## Fe7Si8O22(OH)2 (C2/m, at 589 nm, grunerite, middle principal value)
Experimental results
refractive index: 1.7

## LiNbO3 (at 589 nm, along c, 293 K)
Experimental results
refractive index: 2.2

## MoSi2 (I4/mmm, at 619.9 nm, C11b, along c)
Experimental results
refractive index: 4.8

## AgCl (at 2000 nm)
Experimental results
refractive index: 2

## LiNbO3 (at 546.08 nm, congruently melting composition, along c, 293 K)
Experimental results
refractive index: 2.2

## Be3Al2Si6O18 (at 589 nm, beryl, colourless, in the basal plane)
Experimental results
refractive index: 1.6

## KClO4 (at 589 nm, orthorhombic, anisotropic crystal)
Experimental results
refractive index: 1.5

## FeAl2(PO4)2(OH)2(H2O)7 (P-1, at 589 nm, vauxite, least principal value)
Experimental results
refractive index: 1.6

## Pb2(UO2)3(PO4)2(OH)4(H2O)3 (at 589 nm, dumontite, least principal value)
Experimental results
refractive index: 1.9

## BaHPO4 (at 589 nm, orthorhombic, least principal value)
Experimental results
refractive index: 1.6

## SmCl3(H2O)6 (at 589.3 nm, monoclinic, greatest principal value)
Experimental results
refractive index: 1.6

## SiO2 (at 340 nm, quartz, in the basal plane)
Experimental results
refractive index: 1.6

## Na0.2Ca0.8Al1.8Si2.2O8 (at 589 nm, plagioclase (bytownite), low-temperature, greatest principal value)
Experimental results
refractive index: 1.6

## BaTiO3 (at 2128.4 nm, tetragonal, melt-grown, in the basal plane, 298 K)
Experimental results
refractive index: 2.3

## SiC (P63mc, at 600 nm, 4H)
Experimental results
refractive index: 2.6

## CaAl2Si2O8 (at 589 nm, anorthite, high-temperature, middle principal value)
Experimental results
refractive index: 1.6

## KAlSi3O8 (at 589 nm, adularia, middle principal value)
Experimental results
refractive index: 1.5

## NaAlSi3O8 (at 589 nm, biaxial negative form, greatest principal value)
Experimental results
refractive index: 1.5

## Li3As (at 589 nm, only one index listed)
Experimental results
refractive index: 2.3

## Na2Si2O5 (at 589 nm, orthorhombic, higher of two listed indices)
Experimental results
refractive index: 1.5

## Na2Ca(SO4)2 (C2/c, at 589 nm, glauberite, middle principal value)
Experimental results
refractive index: 1.5

## Cu (at 484 nm, 298 K)
Experimental results
refractive index: 1.1

## Sr(OH)2(H2O)8 (P4/mcc, at 589 nm, in the basal plane)
Experimental results
refractive index: 1.5

## C (diamond)
Experimental results
refractive index: 2.4